Reported measurements

## PuCo2 (Fd-3m, Cu2Mg type)
Experimental results
density: 13.35 g/cm³

## Na3AsO4(H2O)12
Experimental results
density: 1.759 g/cm³

## MgAl2O4 (Fd-3m, spinel, natural gem, from specific gravity)
Experimental results
density: 3.6 g/cm³

## CuInSe2
Experimental results
density: 5.89 g/cm³

## MgCl2 (hexagonal, calculated from X-ray cell)
Experimental results
density: 2.333 g/cm³

## Cu (Fm-3m, fcc, solid at the melting point, 1357.6 K)
Experimental results
density: 8.361 g/cm³

## Na2Se
Experimental results
density: 2.5 g/cm³

## WO2 (monoclinic, 298 K)
Experimental results
density: 10.8 g/cm³

## TiO2 (I41/amd, anatase, specific gravity)
Experimental results
density: 3.8 g/cm³

## Cs2Si2Te6 (monoclinic, calculated from X-ray cell)
Experimental results
density: 4.74 g/cm³

## Al4GeO8
Experimental results
density: 3.63 g/cm³

## Sb2S3 (orthorhombic)
Experimental results
density: 4.6 g/cm³

## SiC (whisker, 293 K)
Experimental results
density: 3.2 g/cm³

## ZnSO4(H2O)7 (P212121, goslarite)
Experimental results
density: 2 g/cm³

## SnHAsO4(H2O)0.5
Experimental results
density: 4.29 g/cm³

## Ne (Fm-3m, fcc, 0 K)
Experimental results
density: 1.507 g/cm³

## SrCO3 (Pnma, strontianite, specific gravity of natural mineral)
Experimental results
density: 3.75 g/cm³

## ZrB2 (hexagonal, from X-rays)
Experimental results
density: 6.09 g/cm³

## LiCoO2 (R-3m, layered, theoretical (crystallographic) density)
Experimental results
density: 5.1 g/cm³

## Na2AlSi3O8(OH) (P-1, ussingite, measured specific gravity)
Experimental results
density: 2.48 g/cm³

## MnSiO3 (P-1, rhodonite, X-ray density from cell)
Experimental results
density: 3.726 g/cm³

## CaMn4Si5O15 (rhodonite)
Experimental results
density: 3.727 g/cm³

## MgO (Fm-3m, NaCl type, theoretical (fully dense) density)
Experimental results
density: 3.58 g/cm³

## Be3Al2Si6O18 (beryl (aquamarine))
Experimental results
density: 2.71 g/cm³

## Ca (fcc, 291 K)
Experimental results
density: 1.53 g/cm³

## NaAl(OH)2CO3 (Imma, dawsonite)
Experimental results
density: 2.436 g/cm³

## USi2 (β, hexagonal)
Experimental results
density: 9.25 g/cm³

## Cr2O3 (eskolaite)
Experimental results
density: 5.2 g/cm³

## TmBr3 (R-3, trigonal)
Experimental results
density: 5.03 g/cm³

## K(UO2)(AsO4)(H2O)3 (P4/ncc, abernathyite, X-ray density)
Experimental results
density: 3.572 g/cm³

## TiH2 (approximate value, 298 K)
Experimental results
density: 3.78 g/cm³

## LaSBr (Pbca, CeSI type, orthorhombic)
Experimental results
density: 4.72 g/cm³